Experimental results

[lab-measured] Mg2SiO4 (olivine, 673 K): volume thermal expansion coefficient = 38 10⁻⁶/K